Values from experiment

According to lab measurements, Mg2SiO4 (Pnma, forsterite, isothermal, 800 K) has a bulk modulus of 116 GPa. According to lab measurements, RbBr (Fm-3m, NaCl structure) has a bulk modulus of 13.24 GPa. In the laboratory, TlBr (Pm-3m, CsCl type, adiabatic, 300 K) shows a bulk modulus of 22.4 GPa. According to lab measurements, Li (bcc) has a bulk modulus of 12 GPa. According to lab measurements, AgI (Fm-3m, B1, high-pressure phase, extrapolated to zero pressure, Birch-Murnaghan fit with K0' assumed 5.4, 298 K) has a bulk modulus of 26 GPa. According to lab measurements, Na (zero-temperature value, 0 K) has a bulk modulus of 7.41 GPa. According to lab measurements, Rb3C60 (fcc) has a bulk modulus of 22 GPa. According to lab measurements, Al2SiO5 (andalusite, 298 K) has a bulk modulus of 144.2 GPa. According to lab measurements, MgO (from single-crystal elastic constants, 73 K) has a bulk modulus of 164.6 GPa. In the laboratory, RbTi2(PO4)3 (R-3c) shows a bulk modulus of 104 GPa. In the laboratory, Cu (polycrystal, tube, 291 K) shows a bulk modulus of 127.49 GPa. According to lab measurements, MgSiO3 (perovskite (orthorhombic), adiabatic, 298 K) has a bulk modulus of 246.4 GPa. In the laboratory, Mg2SiO4 (Fd-3m, ringwoodite, extrapolated value) shows a bulk modulus of 183 GPa. In the laboratory, InAs (F-43m, zincblende) shows a bulk modulus of 58.1 GPa. In the laboratory, MnO (Fm-3m, B1, isotherm reduced from Hugoniot, Birch-Murnaghan fit with K' fixed at 4) shows a bulk modulus of 142 GPa. In the laboratory, Ni (polycrystal) shows a bulk modulus of 173 GPa.